[experimental] TaFe2 (P63/mmc, C14): unit cell = a = 4.83 Å, c = 7.88 Å
[experimental] Sr10(PO4)5.5(BO4)0.5(BO2) (apatite-related): unit cell = a = 9.8 Å, c = 7.31 Å
[experimental] Fe75Ge20Nb5 (powder, bcc, nominal composition, as-milled nanocrystalline supersaturated solid solution): unit cell = a = 2.89 Å
[experimental] La1.2Sr1.8Mn2O7: unit cell = a = 3.88 Å, c = 20.12 Å
[experimental] YBa2(Cu0.975Co0.025)3O6 (polycrystal, tetragonal 123, nitrogen-annealed, nominal oxygen content 6): unit cell = a = 3.87 Å, c = 11.76 Å
[experimental] Mn4Si7 (approximate, common to the higher manganese silicides): unit cell = a = 5.53 Å
[experimental] Cr2N (hexagonal): unit cell = a = 4.81 Å, c = 4.48 Å
[experimental] ScFeZn4O7 (P63/mmc, (1,4)-type): unit cell = a = 3.27 Å, c = 32.92 Å
[experimental] P (fibrous red (type IV)): unit cell = a = 12.2 Å, b = 13 Å, c = 7.1 Å
[experimental] GaN (P63mc, film, wurtzite, compressively strained c-oriented MOCVD film on sapphire): unit cell = c = 5.19 Å
[experimental] FeSbO2F2: unit cell = a = 11.91 Å, b = 4.96 Å, c = 5.5 Å
[experimental] V5Si3 (P63/mcm, Mn5Si3 type, carbon-stabilised): unit cell = a = 7.14 Å
[experimental] ZnSe: unit cell = a = 5.67 Å
[experimental] K3Li2Nb5O15 (K2O:Li2O:Nb2O5 = 28.9:18.1:53.0 mol%): unit cell = a = 12.6 Å, c = 3.99 Å
[experimental] FeS (hexagonal): unit cell = a = 5.97 Å, c = 11.74 Å
[experimental] Cs2SnCl6 (Fm-3m, cubic): unit cell = a = 10.38 Å
[experimental] SrMn0.72Fe0.28O2.87 (P63/mmc, 10H perovskite): unit cell = a = 5.45 Å, c = 22.37 Å
[experimental] Ba6Sn7S20 (monoclinic): unit cell = a = 24.52 Å, b = 6.36 Å, c = 23.11 Å
[experimental] CsCrCl3 (P63/mmc, α): unit cell = a = 7.26 Å, c = 6.24 Å
[experimental] Ca(OH)2: unit cell = a = 3.58 Å
[experimental] Sc3OF7 (hexagonal, synthesised at high pressure): unit cell = a = 11.59 Å, c = 8.08 Å
[experimental] K2Ca(CO3)2 (R-3, buetschliite): unit cell = a = 5.38 Å, c = 18.12 Å
[experimental] BiB3O6: unit cell = a = 7.12 Å
[experimental] Ni(NH3)6(PF6)2 (J1_1 type): unit cell = a = 11.93 Å